Tm (P63/mmc, hP2-Mg, to hR9-Sm type, 298 K) by measurement -> transition pressure 9 GPa
ZrSiO4 (zircon, to reidite, on compression, 473 K) by measurement -> transition pressure 16 GPa
CaGeO3 (garnet, to perovskite, 1473 K) by measurement -> transition pressure 5.9 GPa
AgNO3 (III-IV transition, 273 K) by measurement -> transition pressure 4.2 GPa
Tl (II, to Tl III, 298 K) by measurement -> transition pressure 3.7 GPa
Mn2GeO4 ((MgFe)2SiO4 type, to Sr2PbO4 type, 973 K) by measurement -> transition pressure 6 GPa
SiO2 (α-quartz, to amorphous, irreversible, metastable amorphization) by measurement -> transition pressure 25 GPa
InN (P63mc, wurtzite, to NaCl structure, onset on compression) by measurement -> transition pressure 12 GPa